Experiments find that Ni2SiO4 (liebenbergite (olivine), mean of six, M2 site, for Ni-O) has a bond length of 2.1 Å. Experiments find that AgF2 (shorter distance in Jahn-Teller elongated octahedron, for Ag-F) has a bond length of 2.1 Å. Experiments find that NaGe2N3 (Cmc21, wurtzite-related, mean of 4 bonds, for Ge-N) has a bond length of 1.9 Å. Experiment gives GeTe (Fm-3m, NaCl structure, approximate, high-temperature phase above about 650 K, for Ge-Te) a bond length of 3 Å. Experiments find that CaMg(CO3)2 (R-3, dolomite, for Ca-O) has a bond length of 2.4 Å. Experiments find that U2MnN3 (Immm, for U-N) has a bond length of 2.4 Å. Experiments find that BrF3 (Cmc21, shortest of three Br-F bonds, for Br-F, 148 K) has a bond length of 1.7 Å. Experiments find that Hg2I2 (for Hg-I) has a bond length of 2.7 Å. Experiment gives MoO2 (monoclinic, short metal-metal separation in chain along c, for Mo-Mo) a bond length of 2.5 Å. Experiments find that Co (cph, for Co-Co) has a bond length of 2.5 Å. Experiment gives Ca6Si6O17(OH)2 (xonotlite, Ma2bc polytype, average over silicate tetrahedra, refined structure, for Si-O) a bond length of 1.6 Å. Experiment gives FeTiO3 (R-3, ilmenite, mean of octahedron, for Fe-O) a bond length of 2.1 Å. Experiments find that KH2PO4 (I-42d, tetragonal, shorter of two K-O distances, for K-O, 298 K) has a bond length of 2.8 Å. Experiments find that MnF3 (shortest of three Mn-F distances, for Mn-F) has a bond length of 1.8 Å. Experiments find that V6O11 (Magnéli, metallic phase, V1-V3 sites, metallic phase, for V-V, 298 K) has a bond length of 3 Å. Experiment gives Mg(PO2Cl2)2(POCl3)2 (in PO2Cl2 group, one of two inequivalent bonds, for P-O) a bond length of 1.4 Å.